Reported measurements

| formula | thermal conductivity [W/(cm K)], measured |
|---|---|
| Ho (hexagonal close packed, 298 K) | 0.162 |